Values from experiment

## Li3Fe2(PO4)3 (rhombohedral (NASICON type))
Measured results
unit cell: a = 8.316 Å, c = 22.459 Å

## Cs3Ho2Br9 (R-3c, powder, Cs3Tl2Cl9 type)
Measured results
unit cell: a = 13.603 Å, c = 19.36 Å

## MoNi4 (I4/m, D1a)
Measured results
unit cell: a = 5.73 Å, c = 3.57 Å

## Cd4SiSe6 (α, monoclinic)
Measured results
unit cell: b = 7.355 Å

## Cs2Cd(H2O)2Re6S8(CN)6 (orthorhombic)
Measured results
unit cell: a = 18.821 Å, b = 10.83 Å, c = 13.347 Å

## HgTl2GeTe4 (tetragonal)
Measured results
unit cell: a = 8.357 Å, c = 7.068 Å

## NaMg4Si6O15(OH)3 (monoclinic)
Measured results
unit cell: a = 10.132 Å, b = 27.12 Å, c = 5.257 Å

## CaNaBeSi2O6F (leucophanite)
Measured results
unit cell: a = 7.401 Å, b = 7.412 Å, c = 9.99 Å